The band-gap energy is 2.3 eV for GeFe₂O₄ and 0.42 eV for TlFeTe₂.